Measured properties

compound	elastic constant C44 (measured) [GPa]
Fe2SiO4 (fayalite (olivine), 298 K)	32.3
TmTe (Fm-3m)	18.6
InAs (cubic, 298 K)	39.5
SrTiO3 (cubic, 298 K)	121.5
CaO (900 K)	75.72
Sm3Ga5O12 (garnet, 293 K)	86.04
InSb (300 K)	30.71
ZrN (Fm-3m, rock salt)	138